{"formula": "In(OH)3 (Im-3, dzhalindite)", "source": "experimental", "density [kg/m³]": 4410}
{"formula": "LiCl", "source": "experimental", "density [kg/m³]": 2040}
{"formula": "Cu0.669Zn0.240Al0.091", "source": "experimental", "density [kg/m³]": 7940}
{"formula": "H2 (solid, normal hydrogen, 5 K)", "source": "experimental", "density [kg/m³]": 88.5}
{"formula": "MnCl2", "source": "experimental", "density [kg/m³]": 2970}
{"formula": "IrMn3 (Pm-3m, L12 (AuCu3 type))", "source": "experimental", "density [kg/m³]": 11070}
{"formula": "Al2O3 (whisker)", "source": "experimental", "density [kg/m³]": 3958}
{"formula": "As2O3 (amorphous, 298 K)", "source": "experimental", "density [kg/m³]": 3738}
{"formula": "MoO2 (298 K)", "source": "experimental", "density [kg/m³]": 6470}
{"formula": "Ba(NO2)2(H2O) (293 K)", "source": "experimental", "density [kg/m³]": 3170}
{"formula": "NiO (Fm-3m, NaCl type)", "source": "experimental", "density [kg/m³]": 6793}
{"formula": "H2O (P63/mmc, ice Ih, 243.15 K)", "source": "experimental", "density [kg/m³]": 919.3}
{"formula": "BaFe12O19 (P63/mmc, magnetoplumbite)", "source": "experimental", "density [kg/m³]": 5290}
{"formula": "As (α, 299 K)", "source": "experimental", "density [kg/m³]": 5778}
{"formula": "Au (298 K)", "source": "experimental", "density [kg/m³]": 19350}
{"formula": "WC (sintered hardmetal without binder)", "source": "experimental", "density [kg/m³]": 15700}